Reported measurements

Q: What unit cell has been measured for CdTb2S4 (I-43d, Th3P4 type)?
A: a = 8.58 Å.

Task: give the experimental result for Rb2ZnCl4 (phase II, incommensurate orthorhombic, basic cell, between 192 and 303 K).
Answer: unit cell a = 9.221 Å, b = 7.253 Å, c = 12.646 Å

Q: What unit cell has been measured for TiCu4 (Au4Zr type)?
A: b = 4.345 Å.

Task: give the experimental result for Y4I5C.
Answer: unit cell a = 18.48 Å, b = 3.947 Å, c = 8.472 Å

Q: What unit cell has been measured for Ca2LuF7 (I4/m, powder)?
A: a = 8.663 Å, c = 16.525 Å.

Task: give the experimental result for Gd2Si2O7 (orthorhombic, Pna21).
Answer: unit cell a = 13.87 Å, b = 5.073 Å, c = 8.33 Å

Task: give the experimental result for Ca5(PO4)3F (apatite).
Answer: unit cell a = 9.368 Å, c = 6.884 Å

Task: give the experimental result for SnAs (Fm-3m, NaCl type).
Answer: unit cell a = 5.727 Å

Q: What unit cell has been measured for EuCl2 (orthorhombic)?
A: a = 4.48 Å, b = 7.48 Å, c = 8.96 Å.

Q: What unit cell has been measured for Hg(BrO3)2(H2O)2?
A: a = 6.219 Å, b = 9.314 Å, c = 12.529 Å.

Q: What unit cell has been measured for Zr2PdH1.84 (I4/mmm, MoSi2 type)?
A: a = 3.348 Å, c = 11.571 Å.

Task: give the experimental result for LiNbO3 (powder, ilmenite type).
Answer: unit cell a = 5.212 Å, c = 14.356 Å

Task: give the experimental result for AcBr3 (P63/m, Y(OH)3 type).
Answer: unit cell a = 8.07 Å, c = 4.69 Å

Q: What unit cell has been measured for Bi12(Bi0.67Zn0.33)O19.33 (I23, sillenite type)?
A: a = 10.207 Å.

Task: give the experimental result for AgLa3GeS7 (hexagonal).
Answer: unit cell a = 10.423 Å

Task: give the experimental result for BaFe18O27 (W-type hexaferrite).
Answer: unit cell a = 5.88 Å, c = 32.85 Å

Q: What unit cell has been measured for LaAlO3 (perovskite, pseudocubic perovskite cell)?
A: a = 3.793 Å.

Task: give the experimental result for EuSF (P4/nmm, PbFCl type).
Answer: unit cell a = 3.874 Å, c = 6.735 Å

Q: What unit cell has been measured for Ca9.3K0.7(PO4)6Cl1.3 (P63/m, powder, apatite)?
A: a = 9.58 Å, c = 6.85 Å.

Task: give the experimental result for AlAs (F-43m, zinc blende).
Answer: unit cell a = 5.656 Å

Task: give the experimental result for Al3Mg2 (face-centred cubic).
Answer: unit cell a = 28.28 Å

Q: What unit cell has been measured for Mn(H2O)6ZnBr4?
A: a = 12.444 Å, b = 12.952 Å, c = 8.002 Å.

Task: give the experimental result for SnAs.
Answer: unit cell a = 5.692 Å

Q: What unit cell has been measured for PbZrO3 (cubic, 573 K)?
A: a = 4.15 Å.